- NiTeSe (kitkaite, hexagonal): unit cell (measured) a = 3.72 Å, c = 5.13 Å
- CsBr (CsCl type): unit cell (measured) a = 4.296 Å
- Ca5Si6O16(OH)2 (clinotobermorite 9A MDO1): unit cell (measured) a = 11.161 Å, b = 7.303 Å, c = 18.771 Å
- Al2Ca (cF24): unit cell (measured) a = 8.06 Å